compound & method & core-level binding energy [eV] \\
\hline
LiMn2O4 (spinel, Mn 3p, approximate, unresolved Mn3+/Mn4+ peak, referenced to C 1s at 284.5 eV, for Mn) & experiment & 49.3 \\
BaO (1s, C 1s set at 284.9 eV, for O) & experiment & 528.5 \\
NiAu (2p3/2, for Ni) & experiment & 852.1 \\
K2PdCl6 (3d5/2, for Pd) & experiment & 340.3 \\
GeS2 (amorphous, S 2p3/2, bridging sulfur, for S) & experiment & 162.8 \\
Dy2O3 (3d5/2, for Dy) & experiment & 1295 \\
As (3d, for As) & experiment & 41 \\
GeO2 (film, 3d, thin surface oxide on Ge, for Ge) & experiment & 32.5 \\
Ni (L3 (2p3/2), relative to Fermi level, for Ni) & experiment & 850.9 \\
Cr (3s, for Cr) & experiment & 74.1 \\
Na4P2O7 (2p, for P) & experiment & 133.3 \\
LiMnO2 (layered, 2p3/2, Mn3+, for Mn) & experiment & 641.6 \\